TiN (Fm-3m, NaCl type) by measurement -> linear thermal expansion coefficient 6.81 10⁻⁶/K